composition	bond length (measured) [Å]
NiF2 (P42/mnm, rutile, shorter of two Ni-F distances, for Ni-F)	1.98
BaFe12O19 (P63/mmc, magnetoplumbite, octahedral Fe(5)-O(4), for Fe-O)	2.106
Ni3N (P6322, powder, hexagonal, for Ni-N)	1.88
Fe2.4C (ε, octahedral coordination, for Fe-C)	1.92
Pd(CN)2(NH3)2 (P21/c, cis, monoclinic, mean, for Pd-C)	1.958
(NH3OH)Br (solid, monoclinic, for N-O)	1.45
Ti2S3 (shortest distance, for Ti-S)	2.36
N2H6SO4 (orthorhombic, for S-O)	1.49
Cs4(PO2NH)4(H2O)6 (P42/nmc, for P-O)	1.498
Nd0.8Sr0.2Mn0.8Co0.2O3 (Pnma, powder, orthorhombic perovskite, mean B-O, mixed Mn/Co site, freeze-dried sample, for Mn-O)	1.961
CuNH4MoS4 (I-4, powder, tetragonal, for Cu-S)	2.31
Y2SiO5 (C2/c, Ce-doped, mean of SiO4 tetrahedron, for Si-O, 298 K)	1.6285